Measured properties

| formula | standard entropy [J/(mol K)], experimental |
|---|---|
| (NH4)2O(Al2O3)3(SO3)4(H2O)6 | 687 |
| CuSO4 (rhombic, 298 K) | 109.2 |
| CaMgSi2O6 (diopside, 298 K) | 142.5 |
| B4C (rhombohedral, 298 K) | 27.1 |
| PbO (298.15 K) | 67.84 |
| Zr (hcp, 298 K) | 39 |
| Nd (298.15 K) | 71.086 |
| MgCO3 (298 K) | 65.82 |
| ZrO2 (baddeleyite, 298 K) | 50.38 |
| AgI (298 K) | 115 |
| AlOOH (diaspore, 298 K) | 35.2 |
| S (crystal II, 298.15 K) | 32.07 |
| BeSO4 (α, 298.15 K) | 77.971 |
| SnO (298 K) | 57.4 |
| NiCl2 (R-3m, CdCl2 type, 298 K) | 97.7 |
| Se (solid labelled alpha, reference state, 298.15 K) | 42.442 |
| FeBr2 (298.15 K) | 140.67 |
| KNO3 (niter, 298 K) | 133.1 |
| PbO (red, 298 K) | 66.53 |
| CoF2 (tetragonal, 298 K) | 82 |
| Ag (298 K) | 42.55 |
| Pb2O3 (298 K) | 151.9 |
| SiO2 (low quartz (α), 298 K) | 42.22 |
| NaAs (298.15 K) | 62.8 |
| Al (Fm-3m, α-Al, fcc, 298 K) | 28.3 |
| TaCl4 (298 K) | 192.46 |
| Ca5Si6O17(H2O)3 (298 K) | 513.2 |
| Fe(OH)2 (298 K) | 87.9 |
| MnSi (P213, B20, 298.15 K) | 47.1 |
| Fe2B | 56.65 |
| NaAlSiO4 (nepheline, 298 K) | 124.2 |
| AgP3 (298 K) | 105.5 |